Experiments find that Zn3V2TeO10 (monoclinic) has a monoclinic angle β of 98.653 °. Experiments find that P4S7 (α, monoclinic) has a monoclinic angle β of 92.73 °.